Laboratory data

By experiment, one obtains for Be (technical grade) a linear thermal expansion coefficient of 12.4 10⁻⁶/K.
By experiment, one obtains for MgO (ceramic, 1273 K) a linear thermal expansion coefficient of 15 10⁻⁶/K.